Band gap
- Li2MgSnSe4: 2.62 eV
- Li2ZnSiS4: 3.9 eV
- lithium nitride (Li3N): 2.2 eV
- Li2Co(WO4)2: 2.96 eV